By experiment, one obtains for RbCrCl3 (γ, monoclinic, 100 K) a monoclinic angle β of 93.94 °.
By experiment, one obtains for WAl4 (ε, monoclinic) a monoclinic angle β of 100.2 °.
Measurements on NaAl3Si3O10(OH)2 (paragonite) yield a monoclinic angle β of 95 °.
Measurements on CuCl2 (tolbachite) yield a monoclinic angle β of 122.3 °.
Measurements on BaAl2Si2O8 (celsian) yield a monoclinic angle β of 115.08 °.
By experiment, one obtains for Zn4(PO4)2(OH)2(H2O)3 (spencerite) a monoclinic angle β of 116.81 °.
Measurements on TiNi (monoclinic martensite) yield a monoclinic angle β of 96.8 °.
By experiment, one obtains for FeAlPO5 (monoclinic) a monoclinic angle β of 97.91 °.
By experiment, one obtains for Pb8O2Zn(OH)6(SO4)4(H2O)6 (sulfatoredmondite, monoclinic) a monoclinic angle β of 110.62 °.
By experiment, one obtains for Nd2Ni5B4 (cell setting with c 0.8016 nm, 298 K) a monoclinic angle β of 136.73 °.
By experiment, one obtains for CaMgSi2O6 (diopside) a monoclinic angle β of 105.9 °.
Measurements on Mn2P2O7 yield a monoclinic angle β of 102.78 °.
By experiment, one obtains for Al2P6O18 a monoclinic angle β of 105.13 °.
Measurements on Nd0.333(UO2)(SiO3OH)(H2O)2.5 (swamboite-(Nd)) yield a monoclinic angle β of 102.2 °.
Measurements on N2H4 (monoclinic, frozen solid) yield a monoclinic angle β of 109.5 °.
By experiment, one obtains for Tl3P3O9 (P21/a setting) a monoclinic angle β of 90.63 °.
By experiment, one obtains for Rb0.27MnO2 ([2 x 5] tunnel structure) a monoclinic angle β of 92.4 °.
By experiment, one obtains for As2S3 (orpiment) a monoclinic angle β of 90.7 °.
By experiment, one obtains for Ca2Fe3(AsO4)3O2(H2O)3 (arseniosiderite) a monoclinic angle β of 96 °.
By experiment, one obtains for Pb6In10S21 (monoclinic) a monoclinic angle β of 95.9 °.
Measurements on Pb8O2(SO4)(Si4O13) (monoclinic) yield a monoclinic angle β of 89.68 °.
By experiment, one obtains for Ca2MgAl2(SiO4)(Si2O7)(OH)2(H2O) (pumpellyite-(Mg)) a monoclinic angle β of 97.41 °.
Measurements on Tl2Zn(H2O)6(SeO4)2 yield a monoclinic angle β of 105.59 °.
Measurements on Pd2As (α, monoclinic, natural mineral with 3.23 wt% Ag and 1.38 wt% Au) yield a monoclinic angle β of 94 °.